Laboratory data

- PbZrO3 (typical dielectric strength of material): breakdown field (measured) 0.079 MV/cm
- SiC (P63mc, 1e+17 carriers per cm³, 4H, n-type, donor doping 1e17 cm-3, along c, 300 K): breakdown field (measured) 3 MV/cm
- SiC (R3m, 21R, avalanche breakdown, along c): breakdown field (measured) 4.7 MV/cm
- SiO2: breakdown field (measured) 10 MV/cm
- Al2O3 (film, 100 Å thick plasma-grown film, probably partly sputtered): breakdown field (measured) 6 MV/cm
- ZrO2 (film, ALD film on 4H-SiC trench structure): breakdown field (measured) 3.8 MV/cm
- NaBr (along [100], 298 K): breakdown field (measured) 0.81 MV/cm
- PbTiO3 (film, reactively sputtered film): breakdown field (measured) 0.6 MV/cm
- SiO2 (amorphous, film, thermally grown gate dielectric on Si): breakdown field (measured) 15 MV/cm
- SiC (P63mc, 4H, approximate critical field): breakdown field (measured) 2 MV/cm
- NaCl (dielectric breakdown, approximate): breakdown field (measured) 1.6 MV/cm
- Ta2O5: breakdown field (measured) 2 MV/cm